By experiment, one obtains for PbTe (2.3e+17 carriers per cm³, p-type, Ag-doped, Hall, 77 K) a hole mobility of 2000 cm²/(V s).